Zn₂TiO₄
Band-gap energy: 3.44 eV

Ti₄O₇
Band-gap energy: 0.25 eV